Reported measurements

## Na2Si2O5 (low-temperature monoclinic)
Lab-measured results
unit cell: a = 12.31 Å, b = 4.849 Å, c = 8.124 Å

## LaAlO3 (perovskite, cubic or pseudocubic cell)
Lab-measured results
unit cell: a = 3.79 Å